## Cu (mean over the temperature range, 293 to 373 K)
Measured results
heat capacity: 24.9 J/(mol K)

## Gd2O3 (298.15 K)
Measured results
heat capacity: 105.6 J/(mol K)

## Al2O3 (mean over 0 to 100 C, 273 to 373 K)
Measured results
heat capacity: 78 J/(mol K)

## CaUO4 (rhombohedral, 298.15 K)
Measured results
heat capacity: 123.8 J/(mol K)

## UO2
Measured results
heat capacity: 63.58 J/(mol K)

## C (diamond, type IIa, 300 K)
Measured results
heat capacity: 6.11 J/(mol K)

## Sb2S3 (black, 298.15 K)
Measured results
heat capacity: 119.9 J/(mol K)

## La2O3 (298.15 K)
Measured results
heat capacity: 108 J/(mol K)

## Os (P63/mmc, hexagonal close-packed)
Measured results
heat capacity: 25.5 J/(mol K)

## Fe (Im-3m, bcc, 99.94% Fe, annealed in hydrogen, 295.1 K)
Measured results
heat capacity: 24.91 J/(mol K)

## Ge2Sb2Te5 (film, crystalline phase)
Measured results
heat capacity: 214 J/(mol K)

## Gd2(SO4)3(H2O)8 (298.15 K)
Measured results
heat capacity: 587.9 J/(mol K)

## Zn (cph, 273 to 373 K)
Measured results
heat capacity: 24.8 J/(mol K)

## SiO2 (300 K)
Measured results
heat capacity: 47.1 J/(mol K)

## SiC (tabulated as constant-volume specific heat, 300 K)
Measured results
heat capacity: 27.2 J/(mol K)

## UO3 (β, 298.15 K)
Measured results
heat capacity: 81.34 J/(mol K)